Ge2H6 by measurement -> melting point -109 °C